Values from experiment

Experiment gives Fe2SiO4 (spinel, isothermal) a bulk modulus of 189 GPa.
Experiment gives FeS2 (Pa-3, pyrite, 298 K) a bulk modulus of 143 GPa.
Experiment gives Fe3C (Pnma, cementite, orthorhombic, ferromagnetic, from 0-31 GPa thermal compression fit, 300 K) a bulk modulus of 192 GPa.
Experiment gives Cu (Fm-3m, fcc) a bulk modulus of 140 GPa.
Experiments find that LiCl (Fm-3m, NaCl type, mean cation polyhedral modulus, equals crystal's by symmetry) has a bulk modulus of 31.5 GPa.
Experiment gives Sn (β, isothermal) a bulk modulus of 55.081 GPa.
Experiments find that Sn (6-coordinated) has a bulk modulus of 50.2 GPa.
Experiments find that NaCl (Fm-3m, rock salt, isothermal, converted from adiabatic, 295 K) has a bulk modulus of 23.72 GPa.